composition, source, Debye temperature [K]
"C (Fd-3m, diamond, calorimetric, 30 to 1169 K)", experimental, 1860
Co3B (calorimetric), experimental, 345
"As (rhombohedral, low-temperature limit (0 K), calorimetric)", experimental, 282
"Ge (low-temperature limit, calorimetric)", experimental, 373
"Hg (R-3m, α, A10)", experimental, 87
"Cu (fit to heat capacity over a wide temperature range, pre-1926 data, calorimetric)", experimental, 315
Sn (metallic (white) tin), experimental, 202
Nb3Sn (calorimetric), experimental, 228
"Cu0.57Zr0.43 (amorphous, metallic glass, approximate value, low-temperature limit, calorimetric)", experimental, 200
Ni (295 K), experimental, 390
"CsF (Fm-3m, NaCl structure, from room-temperature elastic constants, elastic, 298 K)", experimental, 158
"Fe (from room-temperature mean sound velocity, elastic)", experimental, 474
Hg5Ga2Te8 (77 K), experimental, 151
"Ag (approximate, rounded value)", experimental, 220
SrF2 (cubic), experimental, 378
"Pd (low-temperature limit, calorimetric)", experimental, 275
Ba (calorimetric), experimental, 116
Si (limit as T approaches 0 K), experimental, 640
"NaCl (from room-temperature elastic constants, elastic, 298 K)", experimental, 303
"Li (low-temperature limit, from T^3 specific heat, calorimetric)", experimental, 344
"Ir (from specific heat between 1/3 and 2/3 of theta, calorimetric)", experimental, 285
"Al (fit to whole heat capacity curve, calorimetric)", experimental, 398
"Tb (α', at 0 K, calorimetric)", experimental, 169.6
Mn (0 K), experimental, 418